Laboratory data

[measured] Y3Co11B4 (P6/mmm, Ce3Co11B4 type, approximate, from Curie-Weiss susceptibility, for Co): effective paramagnetic moment = 2.3 μB
[measured] PrRu4Sb12 (filled skutterudite, Curie-Weiss fit above 50 K, for Pr): effective paramagnetic moment = 3.58 μB
[measured] PrB4 (powder, for Pr): effective paramagnetic moment = 3.53 μB
[measured] Cr2O3 (α, for Cr): effective paramagnetic moment = 3.73 μB
[measured] K2RuBr6 (for Ru, 297 K): effective paramagnetic moment = 2.84 μB
[measured] Ru(NH3)6Cl3 (for Ru, 291 K): effective paramagnetic moment = 2.15 μB